Laboratory data

Researchers measured K (at 313 nm) and found that its refractive index is 0.39.

When Pt(NH3)2BrNO2 (at 589 nm, trans isomer, least principal value) is measured, the refractive index is 1.8.

When Rh (film, at 550 nm, indicative, varies with preparation) is measured, the refractive index is 2.

When Al2O3 (at 2000 nm, sapphire) is measured, the refractive index is 1.8.

When Na2Mn5FeAl(PO4)6 (P21/c, at 589 nm, bobfergusonite, natural mineral, least principal value) is measured, the refractive index is 1.7.

Researchers measured TlAlSi2O6 (at 589 nm, isometric) and found that its refractive index is 1.6.

Researchers measured ZrSiO4 (I41/amd, at 589 nm, zircon, mean index, natural mineral) and found that its refractive index is 1.9.

When CaAl2Si2O8 (at 589 nm, hexagonal, synthetic, in the basal plane) is measured, the refractive index is 1.6.